As measured, U (β, tetragonal) is found to have a unit cell of a = 10.759 Å, c = 5.654 Å. As measured, TaSe3 (monoclinic) is found to have a unit cell of a = 10.411 Å, b = 3.494 Å, c = 9.836 Å. As measured, AlPO4 (P3121, berlinite) is found to have a unit cell of a = 4.941 Å, c = 10.96 Å. As measured, V (Im-3m, bcc, 298 K) is found to have a unit cell of a = 3.039 Å. As measured, Cd5(VO)V2(PO4)6 is found to have a unit cell of a = 15.861 Å, b = 4.71 Å, c = 24.16 Å. As measured, BaGa2SnSe6 (trigonal) is found to have a unit cell of a = 10.145 Å, c = 9.249 Å. As measured, K2RuF6 (powder, α, cubic) is found to have a unit cell of a = 8.37 Å. HgO (hexagonal, HgS type) was studied experimentally, and its unit cell equals a = 3.578 Å, c = 8.685 Å. As measured, CrB (orthorhombic) is found to have a unit cell of a = 2.97 Å, b = 7.86 Å, c = 2.92 Å. Nb3B2 (P4/mbm, D5a, tetragonal) was studied experimentally, and its unit cell equals a = 6.185 Å, c = 3.28 Å. As measured, Na2Ni2TeO6 is found to have a unit cell of a = 5.207 Å, c = 11.156 Å. Nd1.85Ba1.15Cu3O7 (orthorhombic Nd123 solid solution, subcell value, true a is doubled; as-grown, oxygen content nominal) was studied experimentally, and its unit cell equals a = 3.884 Å. As measured, FeS (P63/mmc, β, NiAs type) is found to have a unit cell of a = 3.45 Å, c = 5.882 Å. LuNiSn2 was studied experimentally, and its unit cell equals a = 15.944 Å, b = 4.361 Å, c = 14.345 Å. As measured, NaTaO3 (orthorhombic perovskite, Cmcm) is found to have a unit cell of a = 7.779 Å, b = 7.782 Å, c = 7.79 Å. As measured, PbMo6Se8 (R-3, rhombohedral, hexagonal axes) is found to have a unit cell of a = 9.56 Å, c = 11.94 Å. In2Te3 (α, sphalerite type, ordered) was studied experimentally, and its unit cell equals a = 18.4 Å. As measured, Cs2Ti(S2O7)3 (P-3) is found to have a unit cell of a = 17.273 Å, c = 11.315 Å. SbI3 (R-3, BiI3 type) was studied experimentally, and its unit cell equals a = 7.466 Å. As measured, Al2Si2O5(OH)4 (kaolinite, monoclinic cell, nonrigorous c repeat, in mixture with sericite) is found to have a unit cell of b = 8.9 Å. PrRu3B2 (P6/mmm, hexagonal CeCo3B2 type) was studied experimentally, and its unit cell equals a = 5.532 Å. SrBAsO5 (hexagonal) was studied experimentally, and its unit cell equals a = 7.056 Å, c = 6.898 Å. In53Pd33Dy14 (Im-3, 1/1 approximant, Tsai-type) was studied experimentally, and its unit cell equals a = 15.02 Å. GdFe1.38Al0.62 (P63/mmc, MgZn2 type (C14)) was studied experimentally, and its unit cell equals a = 5.349 Å, c = 8.651 Å. As measured, Nd1.1Fe2Co2B4 ((Fe,Co)-B sublattice subcell of composite structure, 298 K) is found to have a unit cell of c = 3.843 Å. Al72.9Ni10.4Co16.7 (decagonal quasicrystal, basic Co-rich, period along tenfold axis, rounded, along c) was studied experimentally, and its unit cell equals c = 8 Å. CaTiO3 (Pm-3m, cubic perovskite, high-temperature phase, above 1634 K) was studied experimentally, and its unit cell equals a = 3.897 Å. As measured, NaCl is found to have a unit cell of a = 5.628 Å. KAl(SO4)2 (H3_2 type) was studied experimentally, and its unit cell equals a = 4.72 Å, c = 7.98 Å. Fe0.705Nb0.295 (P63/mmc, MgZn2 type, Fe-rich phase boundary) was studied experimentally, and its unit cell equals a = 4.827 Å. As measured, Ca2Al(SiAlO7) (P-421m, gehlenite) is found to have a unit cell of a = 7.677 Å, c = 5.059 Å. As measured, BiTl (Pm-3m, CsCl type (B2)) is found to have a unit cell of a = 3.988 Å.